Values from experiment

ZrO(NO3)2(H2O)2 (at 589 nm, greatest principal value) | measured | refractive index 1.56
Al(OH)3 (at 589 nm, gibbsite) | measured | refractive index 1.566
Pt(NH3)2Cl2 (isomer with NH3 trans to Cl, least principal value) | measured | refractive index 1.745
Mn2P2O7 (at 589 nm, monoclinic, greatest principal value) | measured | refractive index 1.71
Ag2SO4 (at 589 nm, orthorhombic, middle principal value) | measured | refractive index 1.7719
CaAl2Si2O8 (at 589 nm, anorthite, least principal value) | measured | refractive index 1.575
LiAlFPO4 (at 589 nm, amblygonite, greatest principal value) | measured | refractive index 1.598
LiNbO3 (at 800 nm, in the basal plane) | measured | refractive index 2.2571
La(BrO3)3(H2O)9 (at 589 nm, greatest principal value) | measured | refractive index 1.595
NH4Nd(SeO4)2 (at 589 nm, middle principal value) | measured | refractive index 1.696
(NH4)2Ca2(SO4)3 (at 589 nm) | measured | refractive index 1.532
Ca10(PO4)6Cl2 (at 589 nm, apatite, along c) | measured | refractive index 1.664
BaTe (Fm-3m, at 589 nm, halite type) | measured | refractive index 2.52
MgF2 (film, at 200 nm) | measured | refractive index 1.42
Co(ClO4)2(H2O)6 (at 589 nm, along c) | measured | refractive index 1.49
Al2O3 (R-3c, at 589 nm, corundum, approximate, varies with crystal direction, 293 K) | measured | refractive index 1.77
Cu3(CO3)2(OH)2 (at 589 nm, azurite, anisotropic crystal) | measured | refractive index 1.76
Ba2NaNb5O15 (at 457.9 nm, along a) | measured | refractive index 2.4284
KAlSi2O6 (at 589 nm, leucite, single mean value for anisotropic crystal) | measured | refractive index 1.51
CsNd(SO4)2(H2O)4 (P21/c, at 435 nm, middle principal value) | measured | refractive index 1.548
BeMg3Al8O16 (at 589 nm, taaffeite, least principal value) | measured | refractive index 1.718
Mg(OH)2 (at 589 nm, hexagonal, along c, 298 K) | measured | refractive index 1.58
Ca3Be2(PO4)2(PO3OH)2(H2O)4 (P-1, at 589 nm, parafransoletite, greatest principal value) | measured | refractive index 1.588
PbAl2(CO3)2(OH)4(H2O) (at 589 nm, dundasite, least principal value) | measured | refractive index 1.603
GaP (at photon energy equal to the band gap) | measured | refractive index 3.45
K3Li2Nb5O15 (at 675 nm, along c, 298 K) | measured | refractive index 2.1529
BeAl2O4 (at 589 nm, chrysoberyl, greatest principal value) | measured | refractive index 1.754
NaCl (at 589 nm, halite, cubic) | measured | refractive index 1.544
Sn(TaO3)2 (at 589 nm, least principal value) | measured | refractive index 2.388
KMg3(OH)2Si3AlO10 (at 589 nm, phlogopite, least principal value) | measured | refractive index 1.548
LiAlSi2O6 (at 589 nm, spodumene, mean index) | measured | refractive index 1.67
MnCO3 (at 589 nm, rhodochrosite, along c) | measured | refractive index 1.596